Reported measurements

composition, source, resistivity [μΩ cm]
"Ni0.777Fe0.223 (γ, 78.5 wt% Ni permalloy)", measured, 16
"Zn (hexagonal, in the basal plane, 273 K)", measured, 5.38
"Os (hcp, 273 K)", measured, 9.09
PrN (cubic), measured, 110
Pd (1000 K), measured, 31.9
"Pt (polycrystal, 1473.2 K)", measured, 48.3
"Co2Si (film, approximate value)", measured, 70
"TiB2 (crystal length 5 cm, 39 and 59 deg to growth axis, 298 K)", measured, 6.6
Cd (273 to 373 K), measured, 7.7
"Bi2Sr2CaCu2O8 (film, normal state, oxygen-enriched (O8+delta), 400 nm c-axis film, in the basal plane, 100 K)", measured, 66
"Ti (P63/mmc, α (hcp), commercially pure, 293 K)", measured, 48.2
"SrRuO3 (approximate, 77 K)", measured, 50